Some typical values of the band gap are 0 eV for Zr75Rh25, 0 eV for CeRhGe3, 0 eV for ThRh3 and 0 eV for ScRh2.